Reported measurements

| composition | unit cell, lab-measured |
|---|---|
| Nb0.79Si0.21 (Pm-3n, film, A15, metastable, electron-beam evaporated) | a = 5.17 Å |
| Nd12B11O31F7 (triclinic) | a = 7.599 Å, b = 7.636 Å, c = 13.663 Å |
| W2Zr (cubic) | a = 7.625 Å |
| Bi9FeTiNb4O27 | a = 5.42 Å, b = 5.446 Å, c = 25.25 Å |
| UO2 (Fm-3m, fluorite) | a = 5.457 Å |
| Cs2NaPrCl6 (tetragonal distorted elpasolite, pseudocubic face-centred cell, 10 K) | a = 10.763 Å, c = 10.944 Å |
| YCa4O(BO3)3 | a = 8.046 Å, b = 15.959 Å, c = 3.517 Å |
| Ce2Mn8.5Al8.5 | a = 9.01 Å, c = 13.09 Å |